- Ho0.9Tb0.1 (helix to tilted ferromagnet): Curie temperature (measured) 22 K
- Mn2Co2C: Curie temperature (measured) 808 K
- Fe0.01Pd0.99: Curie temperature (measured) 37 K
- La0.72Sr0.28MnO3 (approximate, stoichiometric sample): Curie temperature (measured) 360 K